Experimental results

Cs0.46Sn2.46Bi11.54Se20 (monoclinic) by measurement -> monoclinic angle β 116.79 °
BaBiO3 (monoclinic, approximate, I2/m setting, 298 K) by measurement -> monoclinic angle β 90.2 °
Th3CH4 (monoclinic) by measurement -> monoclinic angle β 119 °
BeKPO4 (room-temperature form, tridymite-like) by measurement -> monoclinic angle β 90 °
As2S3 (orpiment, with 0.2% Tl) by measurement -> monoclinic angle β 90.27 °
NaCrSi2O6 (ureyite, synthetic, almost pure) by measurement -> monoclinic angle β 107.44 °
(PbS)1.12VS2 (PbS (Q) subcell of misfit layer compound) by measurement -> monoclinic angle β 98.95 °
KFeS2 (F5a type) by measurement -> monoclinic angle β 113.2 °